Experimental results

When AlCl3 (hexagonal, 298 K) is measured, the formation enthalpy is -704.2 kJ/mol. When KH (298 K) is measured, the formation enthalpy is -57.74 kJ/mol. Researchers measured Cd6Na (β) and found that its formation enthalpy is -52.5 kJ/mol. Researchers measured TaB2 (P6/mmm, hexagonal, 298 K) and found that its formation enthalpy is -209.2 kJ/mol. Researchers measured TlNO3 (298 K) and found that its formation enthalpy is -243.93 kJ/mol. When Bi4U3 (298 K) is measured, the formation enthalpy is -267 kJ/mol. When Na2O (298 K) is measured, the formation enthalpy is -414.8 kJ/mol. When UO2FOH(H2O) (298.15 K) is measured, the formation enthalpy is -1894.5 kJ/mol.